Measurements on Ti2.27Ru2.5Ir2.5B2.73 (P4/mbm, 298 K) yield a unit cell of a = 9.149 Å, c = 2.928 Å.
Measurements on C (R-3m, rhombohedral graphite) yield a unit cell of a = 2.461 Å, c = 10.064 Å.
Measurements on GdBa2Cu3O7 (nominal O7) yield a unit cell of b = 3.899 Å.
By experiment, one obtains for ZrGeO4 (I41/a) a unit cell of a = 4.866 Å, c = 10.55 Å.
By experiment, one obtains for Mg3Cd (P63/mmc, D0_19) a unit cell of a = 6.31 Å, c = 5.08 Å.
Measurements on Ca2(Al2SiO6)(OH)2 (I-43m, bicchulite) yield a unit cell of a = 8.832 Å.
Measurements on Tl2CoF4 (tetragonal) yield a unit cell of a = 4.114 Å, c = 14.05 Å.
Measurements on Ca6Y4Si4P2O24(OH)2 (P63/m, apatite) yield a unit cell of a = 9.39 Å, c = 6.83 Å.
Measurements on KAl3Si3O10(OH)2 (muscovite) yield a unit cell of a = 5.2 Å, b = 9 Å, c = 20 Å.
By experiment, one obtains for ErSi2 (P6/mmm, AlB2 type, nominal composition, probably Si-deficient, along a) a unit cell of a = 3.782 Å.
By experiment, one obtains for Sr(Fe0.5W0.5)O3 ((NH4)3FeF6 type) a unit cell of a = 7.96 Å.
By experiment, one obtains for Y2Ti2O7 (Fd-3m, pyrochlore) a unit cell of a = 10.09 Å.
By experiment, one obtains for GdBa2Cu3O7 (oxygen content not determined) a unit cell of b = 3.89 Å, c = 11.73 Å.
By experiment, one obtains for NdFe10.8Ti1.2 (I4/mmm, ThMn12 type) a unit cell of a = 8.594 Å, c = 4.793 Å.
Measurements on Mo2N (β, tetragonal) yield a unit cell of a = 4.204 Å.
Measurements on NaAl3(PO4)2(OH)4 (brazilianite, monoclinic) yield a unit cell of c = 7.103 Å.
By experiment, one obtains for CeSi2 (GdSi2 type, along c) a unit cell of c = 13.92 Å.
By experiment, one obtains for HfB (Fm-3m, NaCl type (B1), phase has wide homogeneity range) a unit cell of a = 4.62 Å.
By experiment, one obtains for TiH2 (γ, face-centred cubic) a unit cell of a = 4.46 Å.
By experiment, one obtains for Pd3P0.8H0.17 (Fe3C type, at 500 kPa gas pressure) a unit cell of a = 5.714 Å, b = 7.536 Å, c = 5.127 Å.
By experiment, one obtains for S (β) a unit cell of a = 10.9 Å, b = 10.96 Å, c = 11.02 Å.
Measurements on Ge3Ti2CaNa2O12 (Ia-3d, powder, garnet) yield a unit cell of a = 12.359 Å.
Measurements on BaAl4 (I4/mmm, BaAl4 type) yield a unit cell of a = 4.54 Å, c = 11.16 Å.
Measurements on Pb0.50Sn0.50Te (Fm-3m, NaCl structure) yield a unit cell of a = 6.387 Å.
Measurements on KMn0.9Ni0.1F3 (cubic, 204.2 K) yield a unit cell of a = 4.168 Å.
By experiment, one obtains for CuFeS2 (I-42d, chalcopyrite) a unit cell of a = 5.289 Å, c = 10.423 Å.
By experiment, one obtains for K3Na(UO2)(CO3)3(H2O) (P-62c, grimselite) a unit cell of a = 9.251 Å, c = 8.179 Å.
By experiment, one obtains for LiUF6 (R-3, LiSbF6 type, hexagonal axes) a unit cell of a = 5.262 Å, c = 14.295 Å.
Measurements on H2O (ice V, data reduced to 1 atm, 110 K) yield a unit cell of a = 9.22 Å, b = 7.54 Å, c = 10.35 Å.
Measurements on (Cr0.48Fe0.52)1.26Sb (P63/mmc, partially filled Ni2In type) yield a unit cell of a = 4.166 Å, c = 5.374 Å.
Measurements on FeMgTi4O10 (armalcolite) yield a unit cell of a = 9.77 Å, b = 9.983 Å, c = 3.739 Å.
Measurements on BaCl2 (PbCl2 type (C23)) yield a unit cell of a = 7.865 Å, b = 4.731 Å, c = 9.421 Å.